- PbTiO3 (P4mm, tetragonal): unit cell (lab-measured) a = 3.897 Å, c = 4.144 Å
- CaBeF4 (I41/amd, zircon type): unit cell (lab-measured) a = 6.9 Å, c = 6.07 Å
- Zn(NH2)2 (I41/acd, tetragonal): unit cell (lab-measured) a = 9.973 Å, c = 19.644 Å
- Fe0.58Zn0.42 (Im-3m, A2, solid solution limit): unit cell (lab-measured) a = 2.948 Å
- PrN (Fm-3m, NaCl type): unit cell (lab-measured) a = 5.165 Å
- (La0.20Sm0.20Dy0.21Er0.20Nd0.19)2O3 (P-3m1, polycrystal, A-type trigonal, 2189 K): unit cell (lab-measured) a = 3.885 Å, c = 6.199 Å
- UN1.75 (Fm-3m, CaF2 type): unit cell (lab-measured) a = 5.31 Å
- As2O3 (claudetite, 298 K): unit cell (lab-measured) a = 5.339 Å, b = 12.984 Å, c = 4.54 Å
- NaI (Fm-3m, rock salt): unit cell (lab-measured) a = 6.47 Å
- TlAlF4 (P4/mmm, KAlF4 type): unit cell (lab-measured) a = 3.61 Å, c = 6.37 Å
- Cu2HgGeS4 (tetragonal, low-temperature modification): unit cell (lab-measured) a = 5.487 Å
- Fe2CrO4 (Fd-3m, cubic spinel, 298 K): unit cell (lab-measured) a = 8.396 Å
- PrBa2Cu2.55Ga0.45O7 (ceramic, oxygen content 7-δ): unit cell (lab-measured) a = 3.921 Å, b = 3.931 Å, c = 11.699 Å
- Cu2In2O5 (powder, orthorhombic indexing, axis b'): unit cell (lab-measured) b = 10.537 Å
- UAs (Fm-3m, NaCl type): unit cell (lab-measured) a = 5.779 Å
- Cs3W2Cl9 (K7_1 type): unit cell (lab-measured) a = 7.36 Å, c = 17.09 Å
- LiFeO2 (Fm-3m, disordered NaCl type, quenched from high temperature): unit cell (lab-measured) a = 4.141 Å
- CuS (covellite): unit cell (lab-measured) a = 3.796 Å, c = 16.36 Å
- La0.67Ba0.33Mn0.95Ni0.05O3 (ceramic, orthorhombic perovskite): unit cell (lab-measured) a = 5.514 Å, b = 7.799 Å, c = 5.534 Å
- Ta1.1Se2 (P-6m2, 2H(b), composition approximate): unit cell (lab-measured) a = 3.442 Å, c = 12.62 Å
- InS (orthorhombic): unit cell (lab-measured) a = 3.94 Å, b = 4.44 Å, c = 10.64 Å
- YbCl3 (monoclinic): unit cell (lab-measured) a = 6.73 Å, b = 11.65 Å, c = 6.38 Å
- AlMnGe (tetragonal): unit cell (lab-measured) a = 3.91 Å, c = 5.943 Å
- Ca2RuO4: unit cell (lab-measured) a = 5.387 Å
- CoFe2O4 (spinel): unit cell (lab-measured) a = 8.392 Å
- Cu6SnWS8 (kiddcreekite): unit cell (lab-measured) a = 10.856 Å
- AuCd (B19): unit cell (lab-measured) a = 3.15 Å, b = 4.861 Å, c = 4.755 Å
- FeUO4: unit cell (lab-measured) a = 4.888 Å, b = 11.937 Å, c = 5.11 Å
- SrIn2P2 (hexagonal, 90 K): unit cell (lab-measured) a = 4.095 Å, c = 17.812 Å
- Tl0.75Bi0.25Sr2CuO5 (P4/mmm, ceramic, tetragonal, annealed in air at 400 C for 1 h, superconducting, oxygen content 5±δ): unit cell (lab-measured) a = 3.741 Å, c = 9.018 Å
- Sr2Co2O5 (brownmillerite, long axis along a): unit cell (lab-measured) a = 15.745 Å, b = 5.574 Å, c = 5.47 Å
- Pd (Fm-3m, fcc): unit cell (lab-measured) a = 3.895 Å